Laboratory data

[experimental] WC (simple hexagonal metal sublattice, 298 K): formation enthalpy = -41 kJ/mol
[experimental] MnP (relative to red phosphorus, 298 K): formation enthalpy = -96.2 kJ/mol
[experimental] VCl3 (298 K): formation enthalpy = -560.66 kJ/mol
[experimental] MgO (298 K): formation enthalpy = -597.98 kJ/mol